Reported measurements

Measurements on YbFe6Ge6 (P6/mmm, YCo6Ge6 type) yield a unit cell of a = 5.087 Å, c = 4.037 Å.
By experiment, one obtains for NaSb3F10 (P63) a unit cell of a = 8.285 Å, c = 7.6 Å.
Measurements on ThS (face-centred cubic) yield a unit cell of a = 5.682 Å.
Measurements on Bi2Te2Se (R-3m, tetradymite type, hexagonal axes) yield a unit cell of a = 4.28 Å, c = 29.86 Å.